How wide is the band gap in Cs₂BiAgCl₆? It's approximately 2.77 eV. PbBi₂Te₄ exhibits a band gap of 0.2 eV.